Experimental results

CaSO4(H2O)0.5 (α, 298 K) was studied experimentally, and its standard entropy equals 131 J/(mol K). As measured, CaAl2(Al2Si2O10)(OH)2 (margarite, 298.15 K) is found to have a standard entropy of 263.64 J/(mol K). Cd(NO3)2(H2O)4 (orthorhombic) was studied experimentally, and its standard entropy equals 393 J/(mol K). Zr (298.15 K) was studied experimentally, and its standard entropy equals 38.99 J/(mol K). As measured, Sm (α, 298 K) is found to have a standard entropy of 69.58 J/(mol K). Bi2S3 (bismuthinite, 298 K) was studied experimentally, and its standard entropy equals 200.4 J/(mol K). SnI2 (C2/m, 298.15 K) was studied experimentally, and its standard entropy equals 168.5 J/(mol K). As measured, Gd(OH)3 (298 K) is found to have a standard entropy of 126.6 J/(mol K). SrSiO3 (298 K) was studied experimentally, and its standard entropy equals 96.6 J/(mol K). BaCO3 (SOL-A, 298.15 K) was studied experimentally, and its standard entropy equals 112.13 J/(mol K). Cu (298.15 K) was studied experimentally, and its standard entropy equals 33.16 J/(mol K). Re (298 K) was studied experimentally, and its standard entropy equals 37.3 J/(mol K). As measured, Ca2MgSi2O7 (akermanite, 298 K) is found to have a standard entropy of 209.2 J/(mol K). As measured, Fe3Al2Si3O12 (almandine, synthetic sample, 298 K) is found to have a standard entropy of 340.16 J/(mol K). SnSe2 (hexagonal, 298 K) was studied experimentally, and its standard entropy equals 118 J/(mol K). CdSiO3 (monoclinic, 298 K) was studied experimentally, and its standard entropy equals 97.5 J/(mol K). As measured, CuS (298 K) is found to have a standard entropy of 66.53 J/(mol K). As measured, ZrO2 (298 K) is found to have a standard entropy of 50.36 J/(mol K). Fe (298 K) was studied experimentally, and its standard entropy equals 27.23 J/(mol K). As measured, NaBO2 (R-3c, trigonal, 298 K) is found to have a standard entropy of 73.53 J/(mol K). As measured, WO3 (298.15 K) is found to have a standard entropy of 75.912 J/(mol K). HgBr (tetragonal, 298 K) was studied experimentally, and its standard entropy equals 109.4 J/(mol K). As measured, Mg2SiO4 (Pnma, forsterite, 298 K) is found to have a standard entropy of 94.11 J/(mol K). CaCO3 (BaCO3 type, 298 K) was studied experimentally, and its standard entropy equals 88.7 J/(mol K). CaI2 (trigonal) was studied experimentally, and its standard entropy equals 145 J/(mol K). As measured, Cd(OH)2 (precipitated, 298.15 K) is found to have a standard entropy of 96.2 J/(mol K). As measured, RbClO4 (298 K) is found to have a standard entropy of 161.1 J/(mol K). BaCrO4 (298 K) was studied experimentally, and its standard entropy equals 159 J/(mol K). NaI (298 K) was studied experimentally, and its standard entropy equals 99 J/(mol K). CsNO3 (298 K) was studied experimentally, and its standard entropy equals 155.23 J/(mol K). SnI2 was studied experimentally, and its standard entropy equals 168.6 J/(mol K). NaOH (298 K) was studied experimentally, and its standard entropy equals 64.56 J/(mol K).